Experiments find that Ag (high-T fit to heat capacity near half the Debye temperature, calorimetric) has a Debye temperature of 213 K.
Experiments find that Ca (moderate-temperature value) has a Debye temperature of 230 K.
Experiments find that LiF (Fm-3m, NaCl structure, low-temperature limit, calorimetric, 0 K) has a Debye temperature of 737 K.
Experiment gives Fe (from data near half the Debye temperature, calorimetric) a Debye temperature of 460 K.
Experiment gives K (elastic) a Debye temperature of 98 K.
Experiment gives HfV2 (calorimetric) a Debye temperature of 187 K.
Experiments find that Ba8Cu6Ge40 (powder, clathrate, diffraction) has a Debye temperature of 283 K.
Experiments find that Ti3SiC2 (312 MAX phase, calorimetric) has a Debye temperature of 663 K.
Experiment gives Ge (diamond-type, calorimetric) a Debye temperature of 360 K.
Experiment gives Al2O3 (calorimetric) a Debye temperature of 930 K.
Experiments find that Zn (fit of Debye model to heat capacity, calorimetric) has a Debye temperature of 235 K.
Experiments find that Ni3Al (from elastic moduli, Leibfried method, elastic) has a Debye temperature of 438 K.